[experimental] Ta0.98W0.02Se2 (P-6m2, 4Ha): unit cell = a = 3.429 Å, c = 25.48 Å
[experimental] YCo4B (P6/mmm, CeCo4B type, 298 K): unit cell = a = 5.02 Å
[experimental] Ag (fcc): unit cell = a = 4.061 Å
[experimental] Ca2Al(AlSi3O10)(OH)2 (prehnite): unit cell = a = 4.61 Å, b = 5.47 Å, c = 18.48 Å
[experimental] Mg3(SO4)2(OH)2(H2O)2 (orthorhombic): unit cell = a = 7.177 Å, b = 9.804 Å, c = 12.775 Å
[experimental] Pb10(PO4)6O (apatite, superstructure with doubled c axis): unit cell = a = 9.84 Å
[experimental] LiNO3 (R-3c, calcite type (NaNO3 structure), hexagonal cell, 293 K): unit cell = a = 4.692 Å, c = 15.206 Å
[experimental] MnSi (P213, B20, 298 K): unit cell = a = 4.561 Å
[experimental] PtS2 (P-3m1, CdI2 type): unit cell = a = 3.55 Å
[experimental] KGaBr4 (R3c, β-GaBr2 type): unit cell = a = 22.161 Å, c = 8.829 Å
[experimental] FePO4 (C8 (quartz type)): unit cell = a = 5.04 Å
[experimental] Ni2P (P-62m, Fe2P type): unit cell = c = 3.384 Å